formula	extinction coefficient (experimental)
CrSi2 (film, at 1549.8 nm, polycrystalline film)	1.766
Cu (at 500 nm)	2.37